Values from experiment

- CoSi2: microindentation hardness (measured) 810 kgf/mm²
- TaN (7.3% N, load 50 g): microindentation hardness (measured) 1060 kgf/mm²